Reported measurements

## Ho (hexagonal, to closest atom out of basal plane, for Ho-Ho)
Experimental results
bond length: 3.49 Å

## Sb2Te3 (longer bond, to central Te(II) layer, for Sb-Te)
Experimental results
bond length: 3.16 Å

## SrAs (for Sr-As)
Experimental results
bond length: 3.13 Å

## CuF2 (short bonds of Jahn-Teller distorted octahedron, for Cu-F)
Experimental results
bond length: 1.93 Å